Experimental results

[experimental] CeC2: Seebeck coefficient = -0.2 μV/K
[experimental] Bi2Te3 (film, 6.5e+19 carriers per cm³, n-type, in film plane, mixed (00l) + (110) orientation, 298 K): Seebeck coefficient = -228 μV/K